{"formula": "SiO2 (low quartz (trigonal), low-temperature form, called beta in source)", "source": "experimental", "unit cell": "a = 4.91 Å, c = 5.4 Å"}
{"formula": "Pb4Sb6S13 (robinsonite, monoclinic)", "source": "experimental", "unit cell": "c = 24.47 Å"}